Values from experiment

When Fe (Im-3m, δ, for Fe, 1678 to 1788 K) is measured, the activation energy of diffusion is 61 kcal/mol. Researchers measured Cu0.88Al0.12 (for Al, 973 to 1173 K) and found that its activation energy of diffusion is 43 kcal/mol. Researchers measured Co0.8Ni0.2 (polycrystal, paramagnetic region, for Ni, 1363 to 1519 K) and found that its activation energy of diffusion is 66 kcal/mol. Researchers measured W (polycrystal, for Ta, 1578 to 2648 K) and found that its activation energy of diffusion is 140 kcal/mol. Researchers measured Pr (polycrystal, β, for Ho, 1073 to 1203 K) and found that its activation energy of diffusion is 26 kcal/mol. When Fe0.751Ni0.241Nb0.008 (for Fe, 1273 to 1473 K) is measured, the activation energy of diffusion is 89 kcal/mol. Researchers measured Ti0.917Fe0.083 (β, for Fe, 1273 to 1573 K) and found that its activation energy of diffusion is 52 kcal/mol. When Pd (chemical diffusion, for H) is measured, the activation energy of diffusion is 5 kcal/mol. When V (for O) is measured, the activation energy of diffusion is 28 kcal/mol. When Ti0.867Mn0.133 (polycrystal, for Ti, 1073 to 1623 K) is measured, the activation energy of diffusion is 41 kcal/mol. Researchers measured Ag (Fm-3m, fcc, for Zn) and found that its activation energy of diffusion is 42 kcal/mol. When Ni (for Cu, 1327 to 1632 K) is measured, the activation energy of diffusion is 62 kcal/mol. When Ag (interdiffusion, 1.9-9.5 at.% Ga, for Ga, 873 to 1213 K) is measured, the activation energy of diffusion is 39 kcal/mol. When MgO (doped with 2.65% Fe, for Mg) is measured, the activation energy of diffusion is 117 kcal/mol. Researchers measured NaAl11O17 (β-alumina, M+ self-diffusion, ideal formula, actual has excess M+, for Na, in the basal plane, 473 to 673 K) and found that its activation energy of diffusion is 3.8 kcal/mol. When Ti (polycrystal, β, for Co, 1173 to 1873 K) is measured, the activation energy of diffusion is 31 kcal/mol.